When AlN (ceramic, sintered substrate, 298 to 673 K) is measured, the linear thermal expansion coefficient is 4.1 10⁻⁶/K.

Researchers measured Al2TiO5 (pseudobrookite, along b, 293 to 1273 K) and found that its linear thermal expansion coefficient is 19.4 10⁻⁶/K.